Values from experiment

formula	piezoelectric coefficient d22 (measured) [pC/N]
LiTaO3 (point group 3m)	7.5
LiNbO3	20.3
Pb(In0.5Nb0.5)0.24(Mg0.3333Nb0.6667)0.49Ti0.27O3 (perovskite, 3m, single-domain, [111]-poled, 298 K)	-490
LiNbO3 (trigonal, 298 K)	21
Li2SO4(H2O) (left crystal, Y parallel b, Z parallel c)	16.3
Ag3SbS3 (pyrargyrite)	16.2
Li2SO4(H2O)	16.3
LiTaO3 (trigonal (3m))	9